Measured properties

composition	electron mass (experimental) [m_e]
Mg2Sn (Fm-3m, longitudinal)	0.8
CrSi2 (P6222, C40, density-of-states)	12